Values from experiment

- Si (single acceptor, negative-U defect, for interstitial B): defect level below the conduction band (experimental) 0.37 eV